Laboratory data

formula, source, density [g/cm³]
"TiC (Fm-3m, NaCl type)", measured, 4.92
Nd2O3, measured, 7.31
KAlSi2O6 (leucite), measured, 2.5
Al2(SO4)3(H2O)18 (298 K), measured, 1.7
Pt0.4417Rh0.5583 (composition converted from weight percent), measured, 16.63
"Os (rounded value, 298 K)", measured, 22.5
"LiGd3GeS7 (hexagonal, calculated from X-ray cell)", measured, 5.274
"Ca2Ce3(CO3)5F3 (R3, röntgenite, calculated from X-ray cell)", measured, 4.19
"CdCO3 (R-3c, otavite, calculated from X-ray cell)", measured, 5.03
CaB6 (cubic), measured, 2.49
"PbVTeO5F (orthorhombic, calculated from X-ray cell)", measured, 6.169
"SiO2 (quartz, printed as specific gravity, 298 K)", measured, 2.648
"AlN (ceramic, purity > 97%)", measured, 3.3
"Ag0.397Pd0.603 (polycrystal, annealed)", measured, 11.4
"InAs (F-43m, zincblende, 298 K)", measured, 5.7
Ca4(AlO2)8(SiO2)8(H2O)16 (gismondine), measured, 2.27
"FeCO3 (siderite, average for natural mineral samples)", measured, 3.83
"H0.5Mn1.25(H2O)2.5BP2O8 (hexagonal, calculated from X-ray cell)", measured, 2.462
"Sn2SI2 (β, orthorhombic)", measured, 5.325
CoNb2O6, measured, 5.56
"BaMn8O16 (C2/m, hollandite)", measured, 4.95
NiS, measured, 5.4
"CaMgSi2O6 (diopside, X-ray density, 298 K)", measured, 3.277
Pt (listed as specific gravity), measured, 21.45